formula	formation enthalpy (lab-measured) [kcal/mol]
ZrSi (298 K)	-35.5
MnWO4 (huebnerite, 298 K)	-312
Sm2(SO4)3(H2O)8 (298 K)	-1513.1
Ag2S (β, acanthite)	-7.6
GaN	-37.7
PbCl2 (298 K)	-83.4
Tl2O	-42.2
CaH2 (orthorhombic)	-46.6